Laboratory data

Experiment gives AlSb (from AlSb growth between Al and Sb layers, for Sb) an activation energy of diffusion of 1.6 eV.